Laboratory data

Experiment gives SrB6 (Pm-3m) a unit cell of a = 4.193 Å.
Experiments find that Ce0.2La0.8Co5 (degassed, hydrogen removed) has a unit cell of a = 5.037 Å, c = 3.971 Å.
Experiments find that Mn1.8Al0.2O3 (Ia-3, β-Mn2O3 type, cubic, grown by electrolysis) has a unit cell of a = 9.379 Å.
Experiment gives Ba3Bi(PO4)3 (I-43d, powder, eulytite) a unit cell of a = 10.517 Å.